K3Sb (α)
Bandgap: 1.1 eV

RbHgSbSe3
Bandgap: 1.75 eV

GeSbBiTe4
Bandgap: 0.2 eV

Nb5Sb4
Bandgap: 0 eV